Laboratory data

[experimental] CdNa(PO3)3 (congruent): melting point = 1010 K
[experimental] Ar (solid, at 1 atm): melting point = 84 K
[experimental] PbF2: melting point = 1090 K
[experimental] Cs3LaI6: melting point = 941 K
[experimental] In (tetragonal): melting point = 430 K
[experimental] AgI (α (bcc)): melting point = 825 K
[experimental] Cr (bcc): melting point = 2180 K
[experimental] Cl2O (solid): melting point = 157 K
[experimental] SrTiO3 (cubic): melting point = 2360 K
[experimental] K3Bi: melting point = 944 K
[experimental] Cr3B4: melting point = 2340 K
[experimental] PbTe (approximate value): melting point = 1200 K
[experimental] Pb2P2Se6 (P21/c, monoclinic): melting point = 1060 K
[experimental] S6(NH)2 (1,4-isomer): melting point = 406 K
[experimental] AgInSe2 (I-42d, chalcopyrite): melting point = 1050 K
[experimental] AgMg3 (ε, incongruent): melting point = 744 K
[experimental] Y (Im-3m, β, bcc): melting point = 1780 K
[experimental] Ar (solid, at 1 atm): melting point = 84 K
[experimental] CaMgSiO4 (orthorhombic, incongruent): melting point = 1770 K
[experimental] Al2O3: melting point = 2320 K
[experimental] B4C (R-3m): melting point = 2720 K
[experimental] Bi: melting point = 545 K
[experimental] TlAsSe2: melting point = 578 K
[experimental] HgBr2: melting point = 511 K